Reported measurements

Experiment gives Cu2O (298 K) a Vickers hardness of 160 kgf/mm².
Experiments find that Ru (P63/mmc, hcp, on basal plane) has a Vickers hardness of 200 kgf/mm².
Experiments find that Cr (annealed, approximate guide value) has a Vickers hardness of 80 kgf/mm².
Experiment gives W (polycrystal, 99.95% purity, recrystallized) a Vickers hardness of 350 kgf/mm².
Experiment gives NbMoTa (Im-3m, polycrystal, bcc, laser-deposited, as-built, porous sample, 298 K) a Vickers hardness of 459.2 kgf/mm².
Experiment gives Ta (film, about 1 um sputtered coating on stainless steel) a Vickers hardness of 681.2 kgf/mm².
Experiment gives Pt0.852Co0.148 (polycrystal, annealed, Pt-5 wt% Co) a Vickers hardness of 135 kgf/mm².
Experiments find that Ir0.25Pt0.75 (annealed, nominal composition) has a Vickers hardness of 240 kgf/mm².
Experiments find that PbTlAs5S9 (Pbca, hutchinsonite) has a Vickers hardness of 170 kgf/mm².
Experiment gives Re (P63/mmc, polycrystal, hcp, annealed, surface hardness) a Vickers hardness of 200 kgf/mm².
Experiments find that Os (hcp, 298 K) has a Vickers hardness of 330 kgf/mm².
Experiment gives CrN a Vickers hardness of 1078 kgf/mm².
Experiment gives SiC (ceramic, β, 2 kgf load, hot pressed) a Vickers hardness of 2550 kgf/mm².
Experiments find that Pt0.888Ti0.112 (solution treated at 1000 C) has a Vickers hardness of 230 kgf/mm².
Experiments find that Cu1.1Fe1.2S2 (Pn-3m, putoranite, 50 g load) has a Vickers hardness of 263 kgf/mm².
Experiments find that B4C (ceramic, hot pressed, 100 g load) has a Vickers hardness of 3200 kgf/mm².